Laboratory data

compound, source, elastic constant C25 [GPa]
"KAlSi3O8 (orthoclase, natural mineral, second of two data sets)", measured, -4.3
"Ca0.591Na0.409Mg0.591Al0.409Si2O6 (omphacite, hydrous, about 710 ppm water)", measured, 6